Q: What unit cell has been measured for Al2O3 (R-3c, corundum)?
A: a = 4.7 Å, c = 13 Å.

Q: What unit cell has been measured for La0.25Ce0.75Ni3.55Co0.75Mn0.4Al0.3?
A: a = 4.95 Å, c = 4.06 Å.

Q: What unit cell has been measured for Na3P3O9(H2O) (Pmcn setting)?
A: a = 8.5 Å, b = 13.19 Å, c = 7.56 Å.

Q: What unit cell has been measured for VN (Fm-3m, NaCl type)?
A: a = 4.13 Å.

Q: What unit cell has been measured for Al2S3 (γ, γ-Al2O3 type)?
A: a = 9.93 Å.

Task: give the experimental result for TaO (Fm-3m, rock-salt).
Answer: unit cell a = 4.43 Å

Q: What unit cell has been measured for Bi6Zn2Ta4O21 (L-BZT, low-temperature β, monoclinic zirconolite type)?
A: a = 13.15 Å, b = 7.59 Å, c = 12.13 Å.

Q: What unit cell has been measured for Cs2CuCl3Br (orthorhombic, 20 K)?
A: a = 9.82 Å, b = 7.55 Å, c = 12.41 Å.

Q: What unit cell has been measured for MgAl2(PO4)2(OH)2(H2O)8 (gordonite)?
A: a = 5.25 Å, b = 10.51 Å, c = 6.97 Å.

Q: What unit cell has been measured for Cs3Y2(NH2)9 (R-3c)?
A: a = 12.22 Å, c = 18.32 Å.

Task: give the experimental result for Pb3Sb8S15 (fülöppite).
Answer: unit cell a = 13.44 Å, b = 11.73 Å, c = 16.93 Å

Task: give the experimental result for TlCl1.17Br0.83.
Answer: unit cell a = 6.82 Å

Q: What unit cell has been measured for Ca4YO(BO3)3?
A: a = 8.08 Å, b = 16.02 Å, c = 3.53 Å.

Task: give the experimental result for Th (Fm-3m, fcc, first of two samples).
Answer: unit cell a = 5.08 Å

Task: give the experimental result for Pr2(OH)4SO4(H2O)2 (powder).
Answer: unit cell a = 16.76 Å, b = 3.86 Å, c = 6.36 Å

Task: give the experimental result for Sm1.32Pb1.68Ge1.67Se7 (hexagonal).
Answer: unit cell a = 10.44 Å

Task: give the experimental result for YKP2O7.
Answer: unit cell a = 5.72 Å, b = 9.22 Å, c = 12.24 Å

Q: What unit cell has been measured for FeAl (simple cubic)?
A: a = 2.89 Å.

Q: What unit cell has been measured for ZnTe (cF8)?
A: a = 6.1 Å.

Q: What unit cell has been measured for BaCa4Si15O35(H2O)11 (macdonaldite)?
A: a = 14.06 Å, b = 23.52 Å, c = 13.08 Å.

Task: give the experimental result for Mg51Zn20 (body-centred orthorhombic).
Answer: unit cell a = 14.08 Å, b = 14.49 Å, c = 14.03 Å

Task: give the experimental result for Ca3N2 (pseudo-hexagonal).
Answer: unit cell a = 3.53 Å, c = 4.11 Å

Task: give the experimental result for CeIr1.4Sn4.6 (cubic, approximate composition).
Answer: unit cell a = 9.72 Å

Task: give the experimental result for Cd2Nb2O6S (cubic).
Answer: unit cell a = 10.67 Å